Measured properties

LiNbO3 (R3c, near-stoichiometric composition, along c, 300 K) by measurement -> linear thermal expansion coefficient 6 10⁻⁶/K
CaMnO3 (Pnma, powder, orthorhombic perovskite, in air, average from cube root of cell volume, 298 to 973 K) by measurement -> linear thermal expansion coefficient 13.6 10⁻⁶/K
Cu (commercial purity, 293 to 373 K) by measurement -> linear thermal expansion coefficient 16.6 10⁻⁶/K
Be (in the basal plane, 600 K) by measurement -> linear thermal expansion coefficient 18 10⁻⁶/K
MnSe2 (Pa-3, pyrite, 346 to 795 K) by measurement -> linear thermal expansion coefficient 20 10⁻⁶/K
ZrSiO4 (zircon, approximate) by measurement -> linear thermal expansion coefficient 5 10⁻⁶/K
Ca2Mg5Si8O22(OH)2 (tremolite, mean from room temperature, along a) by measurement -> linear thermal expansion coefficient 12 10⁻⁶/K
Mg0.5AlSi2O6 (high-quartz type, along a, 293 to 1073 K) by measurement -> linear thermal expansion coefficient 2.7 10⁻⁶/K